Laboratory data

Experiments find that SiC (F-43m, film, 3C, polished, 20 nm indentation depth, 298 K) has a Young's modulus of 395 GPa.
Experiments find that Be (commercial-purity grade S-200F) has a Young's modulus of 303 GPa.
Experiment gives SiC (ceramic, hot-pressed, density 3.20 g/cm3) a Young's modulus of 450 GPa.
Experiment gives AlN (film) a Young's modulus of 283 GPa.
Experiments find that TiC (Fm-3m, NaCl type, 298 K) has a Young's modulus of 451 GPa.
Experiments find that Cu (polycrystal, quasistatic, commercial heat-exchanger material, 425 K) has a Young's modulus of 106 GPa.
Experiments find that AlN (ceramic) has a Young's modulus of 280 GPa.
Experiment gives MgAl2O4 (ceramic, spinel, approximately 5% porosity) a Young's modulus of 238 GPa.